Reported measurements

- MgAl2O4 (Fd-3m, spinel): bulk modulus (measured) 197 GPa
- BaSO4 (barite, isotropic polycrystalline average): bulk modulus (measured) 59 GPa
- ZnCl2 (low-pressure phase): bulk modulus (measured) 15 GPa
- MgO: bulk modulus (measured) 154 GPa